Measured properties

Measurements on CaO (ceramic, 773 K) yield a thermal conductivity of 9 W/(m K).

Measurements on Ge (n-type thermoelectric material, 973 K) yield a thermal conductivity of 20 W/(m K).

Measurements on TlGdTe2 (298 K) yield a thermal conductivity of 0.5 W/(m K).

By experiment, one obtains for U (1200 K) a thermal conductivity of 49 W/(m K).